{"formula": "Si (donor, interstitial, ion-implanted, annealed 720 C, for Na)", "source": "experimental", "defect level below the conduction band [eV]": 0.032}
{"formula": "Si (double donor, singly ionized substitutional Se (A-center), for Se)", "source": "experimental", "defect level below the conduction band [eV]": 0.56}
{"formula": "Ge (for Mn)", "source": "experimental", "defect level below the conduction band [eV]": 0.37}
{"formula": "ZnO (donor, first ionisation, approximate, for Zn interstitial)", "source": "experimental", "defect level below the conduction band [eV]": 0.05}
{"formula": "Ge (donor, (0/+), n-type, electron-irradiated, for self-interstitial)", "source": "experimental", "defect level below the conduction band [eV]": 0.08}
{"formula": "Si (NPN transistor, after 20 MeV Br ion then 110 keV electron irradiation, for vacancy-oxygen pair (VO))", "source": "experimental", "defect level below the conduction band [eV]": 0.183}
{"formula": "Ge (donor, impurity concentration below 5e15 cm-3, for Sb)", "source": "experimental", "defect level below the conduction band [eV]": 0.0096}
{"formula": "Si (charge transition (=/-), 20 MeV Br ion irradiated, approximate, for divacancy)", "source": "experimental", "defect level below the conduction band [eV]": 0.22}
{"formula": "Ge (acceptor, electron removed from doubly negative Au, -/2-, for Au)", "source": "experimental", "defect level below the conduction band [eV]": 0.2}